Experimental results

Measurements on H2O (ice, 3H tracer, for H) yield an activation energy of diffusion of 14.5 kcal/mol.
By experiment, one obtains for Fe (polycrystal, γ, for Fe, 1429 to 1623 K) an activation energy of diffusion of 64 kcal/mol.
By experiment, one obtains for Fe (Im-3m, α (bcc), dilute, alpha and delta ranges, 850-875 and 1410-1458 C, for P, 1123 to 1731 K) an activation energy of diffusion of 55 kcal/mol.
By experiment, one obtains for ZrSiO4 (zircon, natural zircon from granodiorite, intrinsic range, above about 300 C, for He) an activation energy of diffusion of 34.4 kcal/mol.